Measured properties

FeAs (AsCo type (Pna2_1)) by measurement -> unit cell a = 5.442 Å, b = 6.028 Å, c = 3.373 Å
Tl2Mo6Se6 (P63/m, Tl2Mo6Se6 type) by measurement -> unit cell a = 8.918 Å
CsO2 by measurement -> unit cell a = 4.45 Å, c = 7.28 Å
CdCr2O4 (Fd-3m, H1_1 (spinel type)) by measurement -> unit cell a = 8.6 Å
NbB2 (hexagonal) by measurement -> unit cell c = 3.274 Å
MnO (Fm-3m, NaCl type, 298 K) by measurement -> unit cell a = 4.434 Å
Ca2B5O8(OH)2Cl (parahilgardite (calciumhilgardite-3Tc), triclinic) by measurement -> unit cell c = 17.5 Å
Sn (body-centred tetragonal, 298 K) by measurement -> unit cell a = 5.831 Å, c = 3.182 Å